Reported measurements

[measured] Ta2Si (tetragonal): unit cell = c = 5.039 Å
[measured] Zr0.892Ce0.108O2 (P42/nmc, tetragonal, fluorite-type non-primitive cell, 298 K): unit cell = a = 5.121 Å, c = 5.219 Å
[measured] Pb4O2(OH)2(SO4) (kennygayite, triclinic, mineral sample): unit cell = a = 6.378 Å, b = 7.452 Å, c = 10.311 Å
[measured] B (beta-tetragonal): unit cell = c = 14.17 Å
[measured] Cu (powder, 296 K): unit cell = a = 3.614 Å
[measured] ZnAl2Te4 (defect chalcopyrite or defect stannite, 298 K): unit cell = a = 5.9 Å, c = 12 Å
[measured] Cu2O (cubic): unit cell = a = 4.263 Å
[measured] Al3Si3N5O3 (β): unit cell = c = 2.992 Å
[measured] Nd3Fe27.4Ti1.6 (Nd3(Fe,Ti)29 type): unit cell = a = 10.65 Å, b = 8.59 Å, c = 9.75 Å
[measured] BaTi0.96Fe0.04O3 (P4mm, ceramic, tetragonal perovskite, 298 K): unit cell = a = 3.988 Å, c = 4.004 Å
[measured] Cu5Zn8 (I-43m, gamma-brass): unit cell = a = 8.85 Å
[measured] Y0.85Ca0.15Ba2Cu3O6.68 (ceramic, orthorhombic): unit cell = a = 3.816 Å, b = 3.876 Å, c = 11.66 Å
[measured] Cr0.33Ti0.67OF (P42/mnm, rutile): unit cell = a = 4.644 Å, c = 3.037 Å
[measured] B2O (P3, trigonal, diamond-type): unit cell = c = 7.052 Å
[measured] LiNbO3 (stoichiometric composition): unit cell = a = 5.148 Å, c = 13.867 Å
[measured] Bi2Te2S (R-3m, tetradymite): unit cell = a = 4.238 Å, c = 29.589 Å
[measured] Na4Th(WO4)4 (tetragonal scheelite superstructure): unit cell = a = 11.47 Å, c = 11.86 Å
[measured] PbO2 (P42/mnm, powder, β, rutile structure): unit cell = a = 4.961 Å, c = 3.385 Å
[measured] Mn (cubic, lowest-temperature allotrope): unit cell = a = 8.92 Å
[measured] Pd5Bi3 (P63/mmc, NiAs type, high-temperature phase): unit cell = a = 4.51 Å
[measured] Ti2Cu3 (tetragonally distorted A2): unit cell = a = 3.13 Å, c = 13.95 Å
[measured] Zr (α (hexagonal), 293 K): unit cell = a = 3.231 Å, c = 5.148 Å
[measured] Mn (β-Mn (A13)): unit cell = a = 6.31 Å
[measured] DyMg2 (P63/mmc, MgZn2 type (C14)): unit cell = a = 6.02 Å, c = 9.76 Å